Laboratory data

compound	density (experimental) [g/cm³]
SiC (β, cubic)	3.216